Reported measurements

Researchers measured Ca0.5Ti2(PO4)3 (powder, NZP type, along c, 298 to 1273 K) and found that its linear thermal expansion coefficient is 1.3 10⁻⁶/K.

Researchers measured Pb (normal state, 4 K) and found that its linear thermal expansion coefficient is 0.1 10⁻⁶/K.

Researchers measured Zr2Si (approximate value, 473 to 1273 K) and found that its linear thermal expansion coefficient is 7 10⁻⁶/K.

When H2O (ice, 273 K) is measured, the linear thermal expansion coefficient is 51 10⁻⁶/K.

When SiC (F-43m, polycrystal, β, CVD (pyrolytic), 298 K) is measured, the linear thermal expansion coefficient is 2.9 10⁻⁶/K.

When Al2O3 (ruby, ruby, about 0.05 wt% Cr2O3, in the basal plane, 298 K) is measured, the linear thermal expansion coefficient is 5 10⁻⁶/K.

When MgAl2O4 is measured, the linear thermal expansion coefficient is 8.1 10⁻⁶/K.

Researchers measured Ba0.5Sr0.5Co0.8Fe0.2O3 (perovskite, 323 to 1273 K) and found that its linear thermal expansion coefficient is 20 10⁻⁶/K.

Researchers measured Cr3C2 (Pnma, D5_10) and found that its linear thermal expansion coefficient is 10 10⁻⁶/K.

When SiO2 (α-quartz, in the basal plane, 783 K) is measured, the linear thermal expansion coefficient is 42 10⁻⁶/K.

When CuInTe2 (I-42d, chalcopyrite, 473 to 673 K) is measured, the linear thermal expansion coefficient is 9.4 10⁻⁶/K.

When W (1273 to 2273 K) is measured, the linear thermal expansion coefficient is 6.1 10⁻⁶/K.

When Si3N4 (ceramic, dense) is measured, the linear thermal expansion coefficient is 3.3 10⁻⁶/K.

Researchers measured Al2O3 (R-3c, α, in the basal plane, 293 to 1073 K) and found that its linear thermal expansion coefficient is 7.7 10⁻⁶/K.

Researchers measured CaCO3 (calcite, in the basal plane) and found that its linear thermal expansion coefficient is -5.8 10⁻⁶/K.

Researchers measured Y0.1Sr0.9V0.9Al0.1O3 (oxygen-nonstoichiometric (3-delta), in 10% H2-N2, 300 to 1223 K) and found that its linear thermal expansion coefficient is 15 10⁻⁶/K.

When Al (900 K) is measured, the linear thermal expansion coefficient is 37 10⁻⁶/K.

When Nd (673 K) is measured, the linear thermal expansion coefficient is 8.3 10⁻⁶/K.

When Al2O3 (ceramic, 99.5% pure, 293 to 1273 K) is measured, the linear thermal expansion coefficient is 8.2 10⁻⁶/K.

Researchers measured CaF2 (300 K) and found that its linear thermal expansion coefficient is 19 10⁻⁶/K.

Researchers measured Al2O3 and found that its linear thermal expansion coefficient is 5.8 10⁻⁶/K.

When BeO (ceramic, 99.5% BeO, specific gravity 2.88, 298 to 1173 K) is measured, the linear thermal expansion coefficient is 8.5 10⁻⁶/K.

Researchers measured W (α, bcc) and found that its linear thermal expansion coefficient is 4.5 10⁻⁶/K.

Researchers measured SiO2 (amorphous, fused silica, 473 to 673 K) and found that its linear thermal expansion coefficient is 0.67 10⁻⁶/K.